Experimental results

Experiments find that Cu0.787Ni0.213 (composition converted from wt%, 373 K) has a thermal conductivity of 40.6 W/(m K). Experiments find that BeO (ceramic, 298 K) has a thermal conductivity of 290 W/(m K). Experiments find that Al (99%+ purity, 293 K) has a thermal conductivity of 209 W/(m K). Experiments find that Sm (from fitted correlation, 250 K) has a thermal conductivity of 13.288 W/(m K). Experiments find that Ga (along b, 273.2 K) has a thermal conductivity of 88 W/(m K). Experiment gives Ca3Al2Si3O12 (grossular garnet, average of literature measurements, mostly 20-35 C, 298 K) a thermal conductivity of 5.4 W/(m K). Experiment gives UO2 (1500 K) a thermal conductivity of 2.67 W/(m K). Experiments find that Cu (commercial purity, electrolytic tough pitch, 293 K) has a thermal conductivity of 394 W/(m K).